Values from experiment

Task: give the experimental result for LiTaO3 (R3c, r13).
Answer: Pockels coefficient 7 pm/V

Task: give the experimental result for LiNbO3 (point group 3m, r13, clamped).
Answer: Pockels coefficient 8.6 pm/V

Task: give the experimental result for ZnSe (at 633 nm, r41, clamped).
Answer: Pockels coefficient 2 pm/V

Task: give the experimental result for GaAs (cubic -43m, r41, unclamped).
Answer: Pockels coefficient 1.6 pm/V

Q: What Pockels coefficient has been measured for LiNbO3 (at 633 nm, r33, clamped, at 50-86 MHz, single domain)?
A: 30.8 pm/V.

Q: What Pockels coefficient has been measured for NH4H2PO4 (at 633 nm, r63)?
A: 7.8 pm/V.

Task: give the experimental result for HgS (at 633 nm, trigonal, class 32, r41, clamped).
Answer: Pockels coefficient 1.4 pm/V

Task: give the experimental result for GaAs (at 1150 nm, cubic, r41).
Answer: Pockels coefficient 1.51 pm/V

Task: give the experimental result for KH2PO4 (at 546 nm, tetragonal (-42m), r41).
Answer: Pockels coefficient 8.77 pm/V

Task: give the experimental result for CdSe (at 3390 nm, hexagonal, r33, clamped).
Answer: Pockels coefficient 4.3 pm/V

Q: What Pockels coefficient has been measured for InP (F-43m, at 1306 nm, zincblende, r41, unclamped)?
A: -1.53 pm/V.

Task: give the experimental result for CsH2AsO4 (tetragonal, r63).
Answer: Pockels coefficient 18.6 pm/V

Task: give the experimental result for Zn0.95Mn0.05O (film, effective coefficient r_c, dipolar contribution only, ac bias).
Answer: Pockels coefficient 0.5 pm/V

Q: What Pockels coefficient has been measured for CdS (P63mc, at 10600 nm, greenockite, r33, unclamped)?
A: 2.75 pm/V.

Task: give the experimental result for InP (at 1500 nm, r41, clamped).
Answer: Pockels coefficient 1.68 pm/V

Task: give the experimental result for ZnTe (at 3390 nm, zincblende, r41, clamped).
Answer: Pockels coefficient 3.2 pm/V